By experiment, one obtains for SmI3 (298 K) a formation enthalpy of -648 kJ/mol.

By experiment, one obtains for AgCl (298 K) a formation enthalpy of -126.1 kJ/mol.

Measurements on MnS (298 K) yield a formation enthalpy of -205 kJ/mol.

By experiment, one obtains for CdS (P63mc, greenockite, 298.15 K) a formation enthalpy of -161.9 kJ/mol.

Measurements on UO2SO4(H2O)3 (Pnma, 298.15 K) yield a formation enthalpy of -2790 kJ/mol.

By experiment, one obtains for CdO a formation enthalpy of -258.2 kJ/mol.

Measurements on K2SO4 (arcanite, 298 K) yield a formation enthalpy of -1437.8 kJ/mol.

Measurements on YCl3 (298 K) yield a formation enthalpy of -1012.1 kJ/mol.

By experiment, one obtains for Zn2TiO4 (298 K) a formation enthalpy of -1650 kJ/mol.

Measurements on Lu2O3 (298.15 K) yield a formation enthalpy of -1878.2 kJ/mol.

By experiment, one obtains for K2Al2Si4O12 (298 K) a formation enthalpy of -6068.5 kJ/mol.

Measurements on Na2SiO3 yield a formation enthalpy of -1561 kJ/mol.

By experiment, one obtains for AlO(OH) (Cmcm, boehmite, 298 K) a formation enthalpy of -998.5 kJ/mol.

By experiment, one obtains for NH4NO3 (solid) a formation enthalpy of -366 kJ/mol.

By experiment, one obtains for GeBi6Te10 (298 K) a formation enthalpy of -312.8 kJ/mol.

Measurements on KPF6 yield a formation enthalpy of -2350.6 kJ/mol.

Measurements on Lu2O3 yield a formation enthalpy of -1879 kJ/mol.

Measurements on FeTiO3 (298 K) yield a formation enthalpy of -1235.5 kJ/mol.

By experiment, one obtains for GdPd (298 K) a formation enthalpy of -165 kJ/mol.

By experiment, one obtains for FeSO4 (298 K) a formation enthalpy of -923.19 kJ/mol.

Measurements on FeOCl (298 K) yield a formation enthalpy of -407.1 kJ/mol.

Measurements on PbSO4 (298 K) yield a formation enthalpy of -917.5 kJ/mol.

Measurements on SiO2 (α-quartz, assessed for consistency with phase equilibria, 298 K) yield a formation enthalpy of -910.7 kJ/mol.

Measurements on InCl (298.15 K) yield a formation enthalpy of -186.2 kJ/mol.

By experiment, one obtains for PbO (red, 298 K) a formation enthalpy of -219.39 kJ/mol.

Measurements on LaI3 (298 K) yield a formation enthalpy of -664 kJ/mol.

By experiment, one obtains for AuF3 (298 K) a formation enthalpy of -364 kJ/mol.

Measurements on SmN (Fm-3m, rock salt) yield a formation enthalpy of -330 kJ/mol.

Measurements on AlSb (F-43m, zincblende, 300 K) yield a formation enthalpy of -50.2 kJ/mol.

By experiment, one obtains for SrS a formation enthalpy of -453 kJ/mol.

Measurements on FeS (298 K) yield a formation enthalpy of -102 kJ/mol.

Measurements on Ag2SO4 (Fddd, orthorhombic, 298 K) yield a formation enthalpy of -715.9 kJ/mol.